Reported measurements

- C (film, (111) face, diamond, B-doped homoepitaxial, oxygen-terminated surface, with Ni, 300 K): Schottky barrier for holes (experimental) 1.6 eV
- Si (p-type, with ZrSi2): Schottky barrier for holes (experimental) 0.55 eV